Laboratory data

composition, source, linear thermal expansion coefficient [10⁻⁶/K]
"HfO2 (ceramic, monoclinic, mean up to the stated temperature)", lab-measured, 6.4
Sn (293 to 373 K), lab-measured, 21.6
C60 (averaged value), lab-measured, 21
Nb2O5 (673 to 1123 K), lab-measured, 1.4
"Ca2MnO3.8F0.2 (I4/mmm, powder, K2NiF4 type, mean below 500 C, along a)", lab-measured, 22.1
"In (polycrystal, 293 to 373 K)", lab-measured, 30.5
CaZr4P6O24 (along c), lab-measured, 9.9
"InAs (F-43m, zincblende, 300 K)", lab-measured, 4.52
"Ca3Fe2(SiO4)3 (Ia-3d, andradite garnet, natural aplome variety, specimen 2, 313 K)", lab-measured, 7.45
"Th (alpha, fcc, 293 to 473 K)", lab-measured, 11.2
WSi2 (tetragonal), lab-measured, 8.28
"SiC (F-43m, 3C)", lab-measured, 2.7
I2, lab-measured, 90
"Sn (grey tin, 110 to 291 K)", lab-measured, 5.3
"BaLaCo2O6 (double perovskite, oxygen-deficient (O6-delta), wide-range average, may include chemical expansion, 353 to 1173 K)", lab-measured, 24.3
HfMgMo1.5W1.5O12 (along c), lab-measured, -5.23
Ta (2000 K), lab-measured, 8.4
Zr2PbC, lab-measured, 8.2
Ti5Si3 (hexagonal), lab-measured, 9.2
"BeO (ceramic, 99.5% beryllia)", lab-measured, 6.7
"SiC (ceramic, hot pressed, 0% porosity, 293 to 1673 K)", lab-measured, 4.6
"SiC (P63mc, 6H)", lab-measured, 3.35
"BeO (ceramic, mean coefficient up to this temperature, 323 K)", lab-measured, 5
Sn (73 K), lab-measured, 13.5